Experiment gives SbTaO4 (at 589 nm, stibiotantalite, greatest principal value) a refractive index of 2.452.
Experiments find that (NH4)2UO2(NO3)4 (at 589 nm, greatest principal value) has a refractive index of 1.67.